Measurements on Si3N4 (ceramic, commercial gas-pressure sintered and HIPed ceramic) yield a Vickers hardness of 15 GPa.
By experiment, one obtains for Ta (Im-3m, bcc, Meyer hardness, 1.08 HV) a Vickers hardness of 0.972 GPa.
By experiment, one obtains for BN (cubic, approximate) a Vickers hardness of 48 GPa.
By experiment, one obtains for W ((001) face, bcc, Meyer hardness, 1.08 HV, load about 2 N) a Vickers hardness of 4.32 GPa.
Measurements on TiN (ceramic, grain size about 60 nm, load 0.5 N) yield a Vickers hardness of 31.5 GPa.
Measurements on ZrC (Fm-3m, B1 (NaCl), MC_x) yield a Vickers hardness of 25.9 GPa.
Measurements on TiN (ceramic, grain size 1500 nm, 95% dense) yield a Vickers hardness of 18 GPa.
Measurements on VC0.875 (polycrystal, coarse-grained, disordered, load 0.1 and 0.2 kg) yield a Vickers hardness of 29 GPa.
Measurements on Cr2AlC (polycrystal, 211 MAX phase, 50 N load, 20 um grains) yield a Vickers hardness of 3.5 GPa.
By experiment, one obtains for BN (superhard form of BN) a Vickers hardness of 48 GPa.
Measurements on W2C (298 K) yield a Vickers hardness of 28 GPa.
By experiment, one obtains for Si3N4 (ceramic, 98 N load, approximate) a Vickers hardness of 13 GPa.